LaRhP is a metal ($E_g$ = 0 eV).

Cs₅P₅Se₁₂ is a semiconductor with a gap of 2.17 eV.